Measured properties

- ZnSe (298 K): formation enthalpy (experimental) -165 kJ/mol